Reported measurements

## Au (high purity, 298 K)
Experimental results
resistivity: 2.2 μΩ cm

## TaSi2 (film, approximate, typical thin film)
Experimental results
resistivity: 50 μΩ cm

## Sn (β (white, tetragonal), 293 K)
Experimental results
resistivity: 11 μΩ cm

## Ti (hexagonal)
Experimental results
resistivity: 48 μΩ cm